Experimental results

As measured, BaTiO3 (ceramic, perovskite, poled ceramic, sample I, derived from measured d and compliances, 298 K) is found to have a piezoelectric coefficient e15 of 11.6 C/m². As measured, Pb(Mg0.2333Nb0.4667Ti0.3)O3 is found to have a piezoelectric coefficient e15 of 31.84 C/m². ZnO (P63mc, wurtzite) was studied experimentally, and its piezoelectric coefficient e15 equals -0.59 C/m². As measured, LiNbO3 (298 K) is found to have a piezoelectric coefficient e15 of 3.72 C/m². LiGaO2 (orthorhombic, class 2mm) was studied experimentally, and its piezoelectric coefficient e15 equals -0.3 C/m². Na0.5K0.5NbO3 (ceramic, poled, low signal, 298 K) was studied experimentally, and its piezoelectric coefficient e15 equals 11.3 C/m². ZnO (bulk) was studied experimentally, and its piezoelectric coefficient e15 equals -0.48 C/m². As measured, PbMg0.2233Nb0.4467Ti0.33O3 (domain-engineered multidomain, (001) cut, macroscopic 4mm, 298 K) is found to have a piezoelectric coefficient e15 of 10.1 C/m². As measured, ZnO (P63mc, wurtzite) is found to have a piezoelectric coefficient e15 of -0.45 C/m². As measured, LiNbO3 is found to have a piezoelectric coefficient e15 of 3.83 C/m². As measured, Pb0.94Sr0.06Ti0.47Zr0.53O3 (ceramic) is found to have a piezoelectric coefficient e15 of 12.7 C/m². As measured, (Pb0.855Nd0.11)(Ti0.94Mn0.02In0.04)O3 (ceramic, poled, derived from measured d and compliances, 298 K) is found to have a piezoelectric coefficient e15 of 5.4 C/m². As measured, CdS (P63mc, wurtzite) is found to have a piezoelectric coefficient e15 of -0.21 C/m².